[measured] CdS (P63mc, wurtzite, high-frequency optical limit): refractive index = 2.29
[measured] AlP (near band gap, long-wavelength side, 300 K): refractive index = 3
[measured] CaF2 (at 3000 nm, 298 K): refractive index = 1.4179
[measured] C (Fd-3m, at 1200 nm, diamond, type I, 300 K): refractive index = 2.3
[measured] LiGaO2 (at 2800 nm, least principal value): refractive index = 1.6925
[measured] B2O3 (amorphous, at 589 nm, dense glass, densified glass): refractive index = 1.468
[measured] Na8K2(SO4)5 (at 589 nm, aphthitalite, along c): refractive index = 1.49
[measured] Te (4 to 8 um, approximate, along c): refractive index = 6.25
[measured] BaCO3 (Pnma, at 589 nm, witherite, least principal value): refractive index = 1.532
[measured] K (at 250 nm): refractive index = 0.74
[measured] Ga0.27In0.73P0.40As0.60 (F-43m, at 1650 nm, zincblende): refractive index = 3.38
[measured] KNbO3 (at 633 nm, least principal value): refractive index = 2.167
[measured] NiCl2(H2O)6 (at 589 nm, nickelbischofite, greatest principal value): refractive index = 1.644
[measured] NH4H2PO4 (at 690.7 nm, in the basal plane, 298 K): refractive index = 1.5192
[measured] SrTiO3 (at 1014 nm): refractive index = 2.312
[measured] Na3AsO4(H2O)12: refractive index = 1.457
[measured] Ba(UO2)2(PO4)2(H2O)10 (P4/nnc, at 589 nm, uranocircite II, middle principal value): refractive index = 1.583
[measured] ZnS (at 600 nm, hexagonal, 6mm, in the basal plane): refractive index = 2.363
[measured] K6Ce2(SO4)6(H2O) (at 589 nm, least principal value): refractive index = 1.531
[measured] Mg6H4(BO3)4(SO4)2(H2O)7 (at 589 nm, sulfoborite, least principal value): refractive index = 1.5272
[measured] PbFCl (at 420 nm): refractive index = 2.15
[measured] LiAlSi2O6 (C2/m, at 589 nm, spodumene, greatest principal value): refractive index = 1.67
[measured] Pt(NH3)2(NO2)2 (at 589 nm, trans isomer, least principal value): refractive index = 1.531
[measured] Na4BeAlSi4O12Cl (at 589 nm, tugtupite): refractive index = 1.495
[measured] Be3Al2Si6O18 (beryl, single value for birefringent gem): refractive index = 1.58
[measured] Co(NO3)2(H2O)6 (at 589 nm, single value listed): refractive index = 1.52
[measured] TlI (at 550 nm): refractive index = 2.78
[measured] SiO2 (amorphous, at 486.1 nm, fused silica Corning 7940): refractive index = 1.4631
[measured] Ag2S2O6(H2O)2 (at 656 nm, orthorhombic, greatest principal value): refractive index = 1.6601
[measured] KCu7TeO4(SO4)5Cl (P4/ncc, at 589 nm, nabokoite, in the basal plane): refractive index = 1.778
[measured] NH4Ce(SO4)2 (at 589 nm, prepared at 150 C in concentrated H2SO4, middle principal value): refractive index = 1.637
[measured] Si (film, within transparency range): refractive index = 3.5